- P (violet, 293 K): density (experimental) 2.36 g/cm³
- V5Si3 (I4/mcm, D8m): density (experimental) 5.3 g/cm³
- NH4Cl (solid, cubic, 155 K): density (experimental) 1.5743 g/cm³
- LiNa2B5P2O14 (monoclinic, from X-ray cell): density (experimental) 2.309 g/cm³